Laboratory data

Sr3ZnTa2O9 (ceramic, perovskite, microwave, 7 GHz) by measurement -> static permittivity 28
Ge (300 K) by measurement -> static permittivity 15
BaTiO3 (ceramic, at 50 Hz, zero-bias value) by measurement -> static permittivity 1430
Sm0.8Y0.2TiNbO6 (ceramic, at microwave frequency) by measurement -> static permittivity 30
BaTiO3 (component paired with r42 = r51) by measurement -> static permittivity 4300
Pb0.75Sn0.25Te (p-type, about 1e17 to 1e18 carriers per cm3, 80 K) by measurement -> static permittivity 1750
(Mg0.95La0.05)2Al4Si5O18.05 (ceramic, microwave frequency) by measurement -> static permittivity 6.7
Ca2B6O11(H2O)5 (component 33, at 1 kHz, 293 K) by measurement -> static permittivity 25
Y(Ti0.5W0.5)O4 (ceramic, microwave frequency) by measurement -> static permittivity 19
Mg0.06Hf0.06Al0.88N (film, at 10 kHz, along c) by measurement -> static permittivity 12
Al2O3 (sapphire, approximate, microwave, in the basal plane) by measurement -> static permittivity 9.4
ZrSiO4 (zircon, at 75 cm wavelength (400 MHz), along c) by measurement -> static permittivity 13
ZrTiO4 (ceramic, at microwave frequencies) by measurement -> static permittivity 42
KClO3 (at 60 MHz, 298 K) by measurement -> static permittivity 5.1
Mg3Yb4Al44O75 (ceramic, microwave frequency) by measurement -> static permittivity 10
Ag3AsS3 (R3c, proustite, constant strain (clamped), along c) by measurement -> static permittivity 20
Pr0.6Gd0.4TiNbO6 (ceramic, at microwave frequency) by measurement -> static permittivity 47
CdS (P63mc, wurtzite, along c) by measurement -> static permittivity 8.7
MgAl2O4 (Fd-3m, spinel) by measurement -> static permittivity 7.5
BaTiO3 (along polar axis, well below Curie temperature, along c) by measurement -> static permittivity 160
VO2 (monoclinic, low-temperature insulating phase, approximate) by measurement -> static permittivity 30
Si3N4 (ceramic, hot pressed) by measurement -> static permittivity 9.4
NH4I (Fm-3m, NaCl structure) by measurement -> static permittivity 9.8
PbZr0.53Ti0.47O3 (amorphous, film, at 50 kHz, sol-gel film, 298 K) by measurement -> static permittivity 35